| compound | Curie-Weiss temperature [K], experimental |
|---|---|
| CeP (Fm-3m, NaCl type) | -12 |
| Dy0.4Ho0.6Al2 | 39 |
| GdBrH2 | -8.5 |
| MnCl2 (R-3m, CdCl2 type, in the basal plane) | -1.8 |
| Pr0.7Ca0.3MnO3 (Curie-Weiss fit to high-temperature susceptibility, phase-separated state) | 55 |
| La0.83Sr0.13MnO2.98 (rhombohedral perovskite) | 308 |
| Tm2O2SO4 (powder) | -3.8 |
| MgV2O4 | -750 |
| DyRhSn (Fe2P type) | -12 |
| Ce7Ni3 (P63mc, Th7Fe3 type) | -38 |
| CeCo2Ge2 (I4/mmm) | -152 |
| Gd2Ti2O7 (Fd-3m, pyrochlore) | -9.6 |
| LiCrMnO4 (spinel) | -84 |
| MgMn2O4 | -500 |
| NiFeF5(H2O)7 (fit 10-50 K) | -4.3 |
| CrMn2O4 (spinel) | -300 |
| Sr6.1Ca3.3Bi0.1Y0.3Cu16.4O29 (Curie-Weiss term of unpaired chain Cu spins, fitted with constant and dimer terms, along c) | -3.6 |
| CePdSn (Curie-Weiss fit 50-300 K) | -67 |
| FeTe2O5Br (P21/c) | -110 |
| (V0.67Ru0.33)0.99Fe0.01 (CsCl type, 1% Fe dissolved in the alloy, Curie-Weiss fit after subtracting host susceptibility) | -3 |
| MnS2 (Pa-3, pyrite) | -600 |
| YbCo2Zn20 (Curie-Weiss fit above 2 K) | -4.3 |
| BaFe4Sb12 (Im-3, filled skutterudite, Curie-Weiss fit above 200 K) | 31 |
| CeRu2Si2 (I4/mmm, ThCr2Si2 type, Curie-Weiss form above 20 K, along c) | -12 |